| compound | extinction coefficient, measured |
|---|---|
| Re (at 589 nm, bulk) | 3.55 |
| Ag (at 589.29 nm) | 3.6513 |
| Al (at 413.3 nm) | 5 |
| CdS (film, at 400 nm, evaporated layer) | 0.54 |
| K (at 589.3 nm, 298 K) | 1.5 |
| Cr (at 600 nm, 298 K) | 3.3 |
| Ca (at 578 nm, in vacuum) | 2.31 |
| Sr (film, at 578 nm, evaporated) | 2.13 |
| Si (at 199 nm) | 2.53 |
| Si (at 206.6 nm) | 2.909 |
| Eu (at 488 nm) | 2.46 |
| Cu (film, at 650 nm) | 3.65 |
| Ag (at 10000 nm, 300 K) | 79 |
| Ti (film, at 630 nm) | 3.3 |
| Ni (at 633 nm) | 3.8 |
| Cu (film, at 1500 nm, indicative, varies with preparation) | 10.3 |